How wide is the band gap in LuI₃? It's 4.2 eV. For Os₂Lu, the band gap is zero.